The forbidden gap of CsZnDyTe₃ is about 2.12 eV. The forbidden gap of Nb₃Te₄ is 0 eV, as it is metallic. CuAlTe₂ possesses a forbidden gap of approximately 2.06 eV. With a forbidden gap of 1.2 eV, Ce₂Te₃ is a semiconductor.